Task: give the experimental result for MnDy4S7 (monoclinic, Y5S7 type).
Answer: unit cell a = 12.679 Å, b = 3.804 Å, c = 11.448 Å

Task: give the experimental result for Pu3In (Pm-3m, powder, AuCu3 type, incompletely ordered).
Answer: unit cell a = 4.703 Å

Q: What unit cell has been measured for Al2(CrO4)2Cr2O7(H2O)4 (α)?
A: a = 5.329 Å, b = 10.48 Å, c = 13.3 Å.

Task: give the experimental result for KMnBP2O7(OH)2 (monoclinic).
Answer: unit cell a = 6.659 Å, b = 12.049 Å, c = 9.79 Å

Q: What unit cell has been measured for Cs2CoCl4 (axes set with b longest)?
A: a = 9.737 Å, b = 12.972 Å.

Q: What unit cell has been measured for Ni0.5Zn0.5Fe2O4?
A: a = 8.382 Å.

Task: give the experimental result for (Yb0.6Sm0.4)3Ba5Cu8O18.
Answer: unit cell a = 3.891 Å, b = 3.829 Å, c = 31.209 Å

Task: give the experimental result for Ir3Si5 (monoclinic, 300 K).
Answer: unit cell a = 6.406 Å, b = 14.162 Å, c = 11.553 Å

Task: give the experimental result for CuPbAsS3 (seligmannite).
Answer: unit cell c = 7.56 Å

Q: What unit cell has been measured for Cu0.82Al0.82Sn1.18S4 (cubic)?
A: a = 10.213 Å.

Task: give the experimental result for Ni2P (P-62m, powder, Fe2P type).
Answer: unit cell a = 5.866 Å

Q: What unit cell has been measured for CoNb3S6 (P6322, powder, ordered 2s-NbS2 superstructure)?
A: a = 5.768 Å, c = 11.886 Å.

Task: give the experimental result for RhSb3 (Im-3, skutterudite).
Answer: unit cell a = 9.22 Å

Q: What unit cell has been measured for CdS (F-43m, film, cubic (zincblende), chemical bath deposited on glass, annealed in H2+N2 at 400 C)?
A: a = 5.806 Å.

Task: give the experimental result for UMn2Si2 (I4/mmm, ThCr2Si2 type).
Answer: unit cell a = 3.922 Å, c = 10.284 Å

Task: give the experimental result for C (P63/mmc, graphite).
Answer: unit cell a = 2.455 Å, c = 6.69 Å

Task: give the experimental result for Co(NH3)6I3.
Answer: unit cell a = 10.91 Å

Task: give the experimental result for Cs3BiCl6 (monoclinic, subcell, superstructure reflections neglected).
Answer: unit cell a = 27.017 Å, b = 8.252 Å, c = 13.121 Å

Q: What unit cell has been measured for CuCl (F-43m, zincblende (B3), 298 K)?
A: a = 5.41 Å.

Task: give the experimental result for Yb5Ni4Ge10 (P4/mbm, Sc5Co4Si10 type).
Answer: unit cell a = 12.672 Å, c = 4.16 Å

Task: give the experimental result for RbClO4 (H0_5 type, cubic, 583 K).
Answer: unit cell a = 7.7 Å

Task: give the experimental result for NiTi (R phase, hexagonal axes).
Answer: unit cell a = 7.358 Å, c = 5.285 Å

Task: give the experimental result for Cu2ZrF8(H2O)12 (monoclinic).
Answer: unit cell a = 15.895 Å, b = 9.652 Å, c = 11.921 Å

Q: What unit cell has been measured for Na3V2(PO4)2F3 (P42/mnm)?
A: c = 10.74 Å.